Measured properties

Measurements on InSb (evaluated with experimental g-factor of 70, 80 K) yield an electron mass of 0.0133 m_e. By experiment, one obtains for ZnTe (F-43m, zincblende) an electron mass of 0.13 m_e. Measurements on SiC (F-43m, 3C, transverse) yield an electron mass of 0.22 m_e. Measurements on CoSb3 (n-type, approximate, from transport) yield an electron mass of 1.65 m_e.